Laboratory data

[measured] NbSe3 (P21/m, monoclinic, shortest anion-anion pair, for Se-Se): bond length = 2.374 Å
[measured] Sn10W16O46 (mean, 3-coordinate Sn site, for Sn-O): bond length = 2.16 Å
[measured] V5As2.74 (I4/mcm, W5Si3 type, shortest, in chains along c, for V-V): bond length = 2.41 Å
[measured] CaMnSi2O6 (C2/c, johannsenite, mean of non-bridging bonds, for Si-O): bond length = 1.599 Å